According to lab measurements, Dy has a Young's modulus of 64.35 GPa. In the laboratory, Cu0.546Ni0.193Zn0.261 (polycrystal, 298 K) shows a Young's modulus of 132.5 GPa. In the laboratory, C (Fd-3m, diamond, derived from measured elastic constants, along [100]) shows a Young's modulus of 1050 GPa. In the laboratory, Cu (along [100]) shows a Young's modulus of 66.2 GPa. In the laboratory, SiC (ceramic, hot-pressed with about 2% alumina) shows a Young's modulus of 446 GPa. In the laboratory, AlN shows a Young's modulus of 380 GPa. In the laboratory, Ni (polycrystal, nanocrystalline electrodeposit, grain size 96 nm) shows a Young's modulus of 229 GPa. In the laboratory, TiC (298 K) shows a Young's modulus of 439.3 GPa. In the laboratory, BP shows a Young's modulus of 324 GPa. In the laboratory, Si3N4 (300 K) shows a Young's modulus of 304 GPa. According to lab measurements, Zr55Al10Ni15Cu20 (amorphous, bulk metallic glass) has a Young's modulus of 80 GPa. In the laboratory, Al2O3 (fiber) shows a Young's modulus of 390 GPa. In the laboratory, Al2O3 (ceramic, sintered) shows a Young's modulus of 395 GPa. In the laboratory, Al (commercial purity) shows a Young's modulus of 69.6 GPa. According to lab measurements, Al2O3 (polycrystal, FP alumina fibre) has a Young's modulus of 383 GPa. In the laboratory, SiO2 (298 K) shows a Young's modulus of 94 GPa. According to lab measurements, TlBr (Pm-3m) has a Young's modulus of 23 GPa. According to lab measurements, Lu has a Young's modulus of 69 GPa. In the laboratory, Al2O3 (corundum) shows a Young's modulus of 411 GPa. In the laboratory, Al2O3 (ceramic, 99.7 wt.% purity) shows a Young's modulus of 390 GPa. According to lab measurements, Cu (electrolytic tough pitch, cold worked, 298 K) has a Young's modulus of 122 GPa. According to lab measurements, Ti (polycrystal, annealed, commercial purity) has a Young's modulus of 115.83 GPa. In the laboratory, SiC (F-43m, 3C, 298 K) shows a Young's modulus of 433 GPa. In the laboratory, Ti0.8619Cr0.1381 (Im-3m, polycrystal, β (bcc), VRH average of measured single-crystal constants, brine quenched, 298 K) shows a Young's modulus of 90.8 GPa. In the laboratory, Cu0.7Zn0.3 (brass, 70% Cu 30% Zn, 298 K) shows a Young's modulus of 105 GPa. According to lab measurements, CoCrFeMnNi (200 K) has a Young's modulus of 209 GPa. In the laboratory, ZnSe shows a Young's modulus of 70.97 GPa. According to lab measurements, Al4.54Si1.46O9.73 (Pbam, ceramic, mullite, 1.6% porosity) has a Young's modulus of 221.9 GPa. In the laboratory, C (monolayer, graphene, single layer, thickness taken as 0.335 nm, in the basal plane) shows a Young's modulus of 1000 GPa. In the laboratory, Al2O3 (R-3c, α (corundum, sapphire)) shows a Young's modulus of 434 GPa. In the laboratory, AgBr shows a Young's modulus of 25.3 GPa. According to lab measurements, Cu (mean of various sources) has a Young's modulus of 125 GPa.